NH4SO3NH2 (293 K) by measurement -> density 1.77 g/cm³
CsFe(SO4)2(H2O)12 by measurement -> density 2.06 g/cm³
CaAl2Si7O18(H2O)7 (stilbite) by measurement -> density 2.1 g/cm³
CsI (doped with 0.06% Tl) by measurement -> density 4.51 g/cm³
Ag0.942Pt0.058 (polycrystal, annealed) by measurement -> density 11 g/cm³
Mn5Si3 by measurement -> density 6.02 g/cm³
Lu2O3 (theoretical density) by measurement -> density 9.42 g/cm³
Sm2Si2O7 (P21/c, powder, type G (pseudo-orthorhombic, P21/n), 293 K) by measurement -> density 5.11 g/cm³
Y3Al5O12 (Ia-3d, garnet, doped with 1 at.% Nd) by measurement -> density 4.56 g/cm³
Ca2Al2Si3O10(OH)2 (prehnite) by measurement -> density 2.9 g/cm³
FeO (Fm-3m, cubic) by measurement -> density 5.87 g/cm³
CsCl (Pm-3m) by measurement -> density 3.995 g/cm³
TaSe2 by measurement -> density 8.6 g/cm³
Mo3Si (cubic) by measurement -> density 8.97 g/cm³
SiO2 (low-temperature cristobalite) by measurement -> density 2.318 g/cm³
Pb3As4S9 (baumhauerite) by measurement -> density 5.33 g/cm³
Be3Al2Si6O18 (P6/mcc, beryl, synthetic) by measurement -> density 2.64 g/cm³
NaAlSi3O8 (albite, specific gravity, average) by measurement -> density 2.6 g/cm³
InAs by measurement -> density 5.7 g/cm³
KOH (298 K) by measurement -> density 2.06 g/cm³
SrZrO3 (orthorhombic-I perovskite, theoretical density, 298 K) by measurement -> density 5.46 g/cm³
Pb (printed as specific gravity) by measurement -> density 11.37 g/cm³
SrTiO3 (cubic, synthetic) by measurement -> density 5.13 g/cm³
CeO2 (cubic, given as specific gravity) by measurement -> density 7.13 g/cm³
CsNdO2 (P-6m2, powder, β-RbScO2 type) by measurement -> density 6.28 g/cm³
(Ni(OH)2)4NiO(OH) (powder, rhombohedral, C19 (CdCl2) related, recalculated from X-ray data) by measurement -> density 3.04 g/cm³
MnAl2(SO4)4(H2O)22 (P21/c, apjohnite, X-ray density) by measurement -> density 1.87 g/cm³
S (monoclinic, specific gravity relative to water, 293 K) by measurement -> density 1.96 g/cm³
Tm (P63/mmc, hcp, calculated from cell dimensions) by measurement -> density 9.346 g/cm³
B2S3 by measurement -> density 1.93 g/cm³
Fe2TiO4 (Fd-3m, ulvöspinel, calculated from X-ray cell) by measurement -> density 4.771 g/cm³
Be2FeY2Si2O10 (P21/c, gadolinite, calculated from X-ray cell) by measurement -> density 4.44 g/cm³